Measurements on Re (smoothed fit to data, 2000 K) yield a thermal conductivity of 52.752 W/(m K).
Measurements on Al70.1Pd21Re8.9 (quasicrystal, microprobe composition, nominal Al71Pd21Re8, 300 K) yield a thermal conductivity of 1.3 W/(m K).